Table 8. Bandgap of some solids
Material	Eg (eV)
Tl4CdI6	2.8
CdTl2Se4	0.84